Experimental results

| compound | work function [eV], experimental |
|---|---|
| Zr | 3.91 |